Laboratory data

TiC0.5N0.5 (maximum of solid-solution melting curve) | measured | melting point 3180 °C
Cd2Nb2O7 (approximate) | measured | melting point 1410 °C
P4O10 (triple point, 456 Torr) | measured | melting point 569 °C
NaHg2 (liquidus maximum, at 33.4 at% Na) | measured | melting point 353.6 °C
NaAlH4 (I41/a, tetragonal, approximate) | measured | melting point 180 °C
ZrB2 (hexagonal) | measured | melting point 3246 °C
SiH2Br2 | measured | melting point -70 °C
Al3PO7 | measured | melting point 2030 °C
Cs2SO4 | measured | melting point 995 °C
FeBr2 (P-3m1, C6 type) | measured | melting point 689 °C
La5(SiO4)3N (apatite, approximate) | measured | melting point 1600 °C
(PNF2)4 (P21/c, monoclinic) | measured | melting point 30.4 °C